Experimental results

## Ge (cyclotron mass, p-type, 1e14 acceptors/cm3, heavy holes, 4 K)
Experimental results
hole mass: 0.3 m_e

## InAs (zincblende, heavy holes, 300 K)
Experimental results
hole mass: 0.41 m_e

## PbSe (transverse)
Experimental results
hole mass: 0.03 m_e

## InSb (cubic (Td), light holes)
Experimental results
hole mass: 0.02 m_e

## TlCl (polaron mass, 100 ellipsoid, at 5 K or lower, longitudinal, 5 K)
Experimental results
hole mass: 0.58 m_e

## CdS (P63mc, wurtzite, A valence band, along c)
Experimental results
hole mass: 2.5 m_e

## Ge (average density-of-states mass)
Experimental results
hole mass: 0.31 m_e

## Cu2S (2.2e+19 carriers per cm³, undoped, 300 K)
Experimental results
hole mass: 1.82 m_e

## SiC (6H, p-type)
Experimental results
hole mass: 1 m_e

## MnTe (hexagonal, p-type, low resistivity, along c, 80 K)
Experimental results
hole mass: 1 m_e

## InSb (split-off)
Experimental results
hole mass: 0.11 m_e

## Ge (density-of-states, 300 K)
Experimental results
hole mass: 0.357 m_e

## MnTe (5e+19 carriers per cm³, hexagonal, p-type, from thermopower, 77 to 240 K)
Experimental results
hole mass: 0.47 m_e

## InAs (density-of-states, from thermoelectric power, assumed scattering mechanism, 500 to 800 K)
Experimental results
hole mass: 0.33 m_e

## P (black phosphorus, photon energy 1.3-3.2 meV, along a)
Experimental results
hole mass: 0.648 m_e

## Se (trigonal, density-of-states)
Experimental results
hole mass: 1.4 m_e

## InAs (F-43m, zincblende, averaged over directions, light holes)
Experimental results
hole mass: 0.026 m_e

## SnTe (Fm-3m, cubic, first valence band)
Experimental results
hole mass: 0.13 m_e

## Ge (heavy holes, 4 K)
Experimental results
hole mass: 0.284 m_e

## GaAs (average over directions, light holes)
Experimental results
hole mass: 0.082 m_e

## CuInS2 (roquesite)
Experimental results
hole mass: 1.3 m_e

## ZnO (P63mc, wurtzite, A valence band, in the basal plane)
Experimental results
hole mass: 0.59 m_e

## CdTe (F-43m, zincblende, heavy holes)
Experimental results
hole mass: 0.62 m_e

## PbSe (single-valley band curvature mass, longitudinal, 298 K)
Experimental results
hole mass: 0.095 m_e

## In0.53Ga0.47As (light holes)
Experimental results
hole mass: 0.044 m_e

## Si (spherical average, light holes)
Experimental results
hole mass: 0.16 m_e

## PbTe (Fm-3m, halite, 300 K)
Experimental results
hole mass: 0.2 m_e

## MoSe2 (monolayer, spin-resolved, lighter of two spin-split valence bands)
Experimental results
hole mass: 0.67 m_e

## GaAs (conductivity, approximate)
Experimental results
hole mass: 0.29 m_e

## GaP (single overall value)
Experimental results
hole mass: 0.54 m_e

## GaSb (F-43m, zincblende, heavy holes, 295 K)
Experimental results
hole mass: 0.4 m_e

## InSb (heavy hole, along [100])
Experimental results
hole mass: 0.34 m_e